Cd4SiS6 possesses a band gap of 2.75 eV.

For Fe2SiS4, the band gap is about 1.54 eV.